composition, source, thermal conductivity [W/(m K)]
"SiO2 (amorphous, quartz glass, 273 K)", experimental, 1.39